Experimental results

[experimental] CoKP3O9 (P-6c2, benitoite type): unit cell = a = 6.637 Å, c = 9.895 Å
[experimental] CaVO3 (perovskite, cubic or pseudocubic cell): unit cell = a = 3.76 Å
[experimental] Al7Cu2Fe (tetragonal): unit cell = a = 6.336 Å, c = 14.87 Å
[experimental] YBa1.5La0.5Cu3O7.19 (tetragonal 1-2-3): unit cell = a = 3.858 Å, c = 11.554 Å
[experimental] Mn(NH3)6I2 (J1_1 (K2PtCl6 type)): unit cell = a = 11.06 Å
[experimental] Ti2N (P42/mnm, rutile): unit cell = a = 4.945 Å, c = 3.034 Å
[experimental] KN3 (I4/mcm, F5_2 type): unit cell = a = 6.1 Å, c = 7.07 Å
[experimental] Si0.9B0.1V3 (Pm-3n, A15): unit cell = a = 4.72 Å
[experimental] Mn5(VO4)2(OH)4 (reppiaite): unit cell = a = 9.657 Å, b = 9.563 Å, c = 5.414 Å
[experimental] GeSe0.775Te0.225 (hexagonal, 298 K): unit cell = a = 3.805 Å, c = 15.56 Å
[experimental] Ce0.8Gd0.2O1.9: unit cell = a = 5.432 Å
[experimental] ZnS (P63mc, wurtzite): unit cell = a = 3.835 Å, c = 6.268 Å
[experimental] LaTe3 (NdTe3 type): unit cell = b = 26.09 Å
[experimental] Ti2SnC (211 MAX phase): unit cell = a = 3.163 Å, c = 13.679 Å
[experimental] Co2Si (δ-Ni2Si type): unit cell = a = 4.918 Å, b = 3.738 Å, c = 7.109 Å
[experimental] Cu2NiGeS4 (orthorhombic): unit cell = a = 5.34 Å
[experimental] Nb0.62Pt0.38 (P42/mnm, D8_b): unit cell = a = 9.91 Å, c = 5.13 Å
[experimental] NbBr5 (orthorhombic): unit cell = a = 6.125 Å
[experimental] La2CaCu2O6: unit cell = a = 3.834 Å, c = 19.517 Å
[experimental] ReO2 (orthorhombic, high-temperature form): unit cell = a = 4.809 Å, b = 5.643 Å, c = 4.601 Å
[experimental] YH2 (Fm-3m, fluorite, 298 K): unit cell = a = 5.207 Å
[experimental] BiCuMg (F-43m, MgAgAs type): unit cell = a = 6.256 Å
[experimental] SmFe5.9Ga6.1 (I4/mmm, ThMn12 type): unit cell = a = 8.638 Å, c = 5.089 Å
[experimental] EuOBr (P4/nmm, PbFCl type): unit cell = c = 7.973 Å
[experimental] Hg0.8Tl0.2Ba2Ca2Cu3O8.33 (P4/mmm): unit cell = a = 3.849 Å, c = 15.827 Å
[experimental] La0.7Tb0.3NbO4 (powder, monoclinic): unit cell = a = 5.52 Å, b = 11.431 Å, c = 5.181 Å
[experimental] InAlMgO4 (R-3m, (1,1)-type): unit cell = a = 3.29 Å
[experimental] EuI2 (SrI2 type): unit cell = a = 15.12 Å, b = 8.18 Å, c = 7.83 Å
[experimental] Pd8Hg3Se9 (tischendorfite, orthorhombic, synthetic analogue): unit cell = a = 7.189 Å, b = 16.808 Å, c = 6.476 Å
[experimental] Co8.52Fe8.04Th2.22 (R-3m, powder, modified Th2Zn17 type): unit cell = a = 8.521 Å, c = 12.441 Å
[experimental] HoAuPb (F-43m, powder, MgAgAs type): unit cell = a = 6.718 Å
[experimental] Cd0.66Mn2.34Fe(PO4)3 (alluaudite type): unit cell = a = 12.157 Å, b = 12.623 Å, c = 6.431 Å